Researchers measured NaCl (film, at 55000 nm) and found that its refractive index is 0.54. Researchers measured NaAl11O17 (β-Al2O3 type, greatest principal value) and found that its refractive index is 1.7. Researchers measured SiO2 and found that its refractive index is 1.5. Researchers measured BaB2O4 (at 1014 nm, along c) and found that its refractive index is 1.5. When Al2O3 (R-3c, at 589 nm, α (corundum), along c) is measured, the refractive index is 1.8. When Al4SiO8 (at 486.1 nm, mullite, greatest principal value) is measured, the refractive index is 1.7. When SiO2 (amorphous, at 611 nm, quartz substrate) is measured, the refractive index is 1.5. Researchers measured AgCN (at 589 nm, greatest principal value) and found that its refractive index is 1.9. Researchers measured MgAl2O4 (Fd-3m, at 589 nm, spinel, natural) and found that its refractive index is 1.7. When ZnO (at 633 nm, CVD single-crystal film on sapphire) is measured, the refractive index is 2. When NaHCa2Al4(CO3)4(OH)10 (P4/nmm, at 589 nm, tunisite, along c) is measured, the refractive index is 1.6. Researchers measured Ca4B10O19(H2O)20 (at 589 nm, tertschite, least principal value) and found that its refractive index is 1.5. Researchers measured NaH2AsO4(H2O)1 (at 535 nm, greatest principal value) and found that its refractive index is 1.6.